Experimental results

Pr2(SO4)3(H2O)8 (monoclinic, 286 K) | measured | density 2.8 g/cm³
Cu2SnFeS4 (stannite, average for mineral) | measured | density 4.4 g/cm³
NaBr(H2O)2 (monoclinic) | measured | density 2.2 g/cm³
TlSr2Br5 | measured | density 5 g/cm³
KNa3Al4Si4O16 (P63, nepheline) | measured | density 2.7 g/cm³
Zn (288 K) | measured | density 7 g/cm³
BaSO4 (barite, specific gravity of mineral) | measured | density 4.5 g/cm³
MgSiO3 (monoclinic) | measured | density 3.2 g/cm³